## LiTaO3 (trigonal (3m), r13, high frequency)
Experimental results
Pockels coefficient: 7.9 pm/V